By experiment, one obtains for Fe7Se8 (average over all sites, for Fe, 7 K) a hyperfine field of 23.9 T.

By experiment, one obtains for Fe34.4Ni65.6 (fcc, for Fe, 88 K) a hyperfine field of 30 T.

Measurements on FeOOH (akaganeite (β), sextet with 29% area, for Fe, 4.2 K) yield a hyperfine field of 47.5 T.

Measurements on Fe (at dilute W impurity in iron foil, for W) yield a hyperfine field of 70.8 T.

Measurements on BiFeO3 (rhombohedrally distorted perovskite, single-sextet fit, for Fe, 298 K) yield a hyperfine field of 49.3 T.

By experiment, one obtains for SrFe12O19 (P63/mmc, powder, magnetoplumbite, 2b site, for Fe, 298 K) a hyperfine field of 40.9 T.

By experiment, one obtains for Fe (monolayer, pseudomorphic (110) monolayer on W(110), approximate, extrapolated to 0 K, for Fe, 0 K) a hyperfine field of 12 T.

Measurements on Fe2Zr (Fd-3m, cubic Laves, Fe2 site, in annealed multiphase Fe75Zr25, for Fe, 298 K) yield a hyperfine field of 16.5 T.

By experiment, one obtains for Fe2O3 (R-3c, hematite, natural sample, below Morin transition, for Fe, 110 K) a hyperfine field of 53.6 T.

Measurements on Fe0.65Mn0.262Al0.075C0.01Cu0.003 (polycrystal, fcc austenite, mean of hyperfine field distribution, for Fe, 298 K) yield a hyperfine field of 1.67 T.

Measurements on Cu0.5Co0.5Fe1.97Gd0.03O4 (powder, spinel, A (tetrahedral) site, for Fe, 298 K) yield a hyperfine field of 48.15 T.

Measurements on RbFeF3 (single sextet, stress-free, for Fe, 35 K) yield a hyperfine field of 23.8 T.